{"formula": "PtCo (permanent magnet alloy, nominal 76.7 wt% Pt)", "source": "experimental", "Curie temperature [°C]": 480}
{"formula": "Ni0.5Fe0.5", "source": "experimental", "Curie temperature [°C]": 500}
{"formula": "Mn3.66Cr0.34N0.915 (powder, perovskite type)", "source": "experimental", "Curie temperature [°C]": 493}
{"formula": "(MgO)0.356(MnO)0.341(Fe2O3)0.303 (ceramic, sintered at 1300 C, furnace cooled)", "source": "experimental", "Curie temperature [°C]": 225}
{"formula": "Fe0.912Si0.088 (4.6% Si by weight)", "source": "experimental", "Curie temperature [°C]": 720}
{"formula": "Mn0.798Fe2.202O4 (spinel)", "source": "experimental", "Curie temperature [°C]": 325}
{"formula": "Fe3O4", "source": "experimental", "Curie temperature [°C]": 570}
{"formula": "Ni0.983Cr0.017", "source": "experimental", "Curie temperature [°C]": 298}
{"formula": "Fe0.942Si0.058 (3 wt% Si, grain-oriented)", "source": "experimental", "Curie temperature [°C]": 740}
{"formula": "Y3Fe5O12 (garnet)", "source": "experimental", "Curie temperature [°C]": 275}
{"formula": "Fe3O4 (magnetite, mean of several sources)", "source": "experimental", "Curie temperature [°C]": 580}
{"formula": "Fe0.65Ni0.35 (approximate, 36 wt% Ni)", "source": "experimental", "Curie temperature [°C]": 230}
{"formula": "BaFe12O19 (M-type hexaferrite, magnetoplumbite)", "source": "experimental", "Curie temperature [°C]": 450}
{"formula": "Fe (A2 magnetic transformation)", "source": "experimental", "Curie temperature [°C]": 768}
{"formula": "Fe (Im-3m, α, bcc)", "source": "experimental", "Curie temperature [°C]": 766}
{"formula": "BaFe12O19 (ceramic, hexagonal, anisotropic technical magnet grade, may contain additives)", "source": "experimental", "Curie temperature [°C]": 450}